compound, source, density [g/cm³]
MgBO2(OH) (ascharite), experimental, 2.69
"Na0.78Ca0.22Al1.22Si2.78O8 (oligoclase, natural mineral, composition estimated optically, 298 K)", experimental, 2.638
"Ca(BiO)2(CO3)2 (I4/mmm, beyerite)", experimental, 6.56
"CaB2(SiO4)2 (danburite, mineral specific gravity)", experimental, 3
Ba3SiS5 (Pnma), experimental, 4.04
NdN, experimental, 7.7
"GeSb4Te7 (trigonal, calculated from lattice parameters)", experimental, 6.503
Sr(SO3)2(H2O)4 (trigonal), experimental, 2.373
"Pr6Ge2.5S14 (hexagonal, calculated from X-ray cell)", experimental, 4.74
"Ga (historical specific gravity, 1870s-1880s)", experimental, 5.96
BaBr2(H2O)2 (monoclinic), experimental, 3.85
"Ir (rounded value, 298 K)", experimental, 22.4
TiAl, experimental, 3.7
"Ti (polycrystal, specific gravity, 298 K)", experimental, 4.5
BaGeO3 (hexagonal), experimental, 4.73
"FeOOH (powder, δ, calculated from X-ray cell)", experimental, 4.32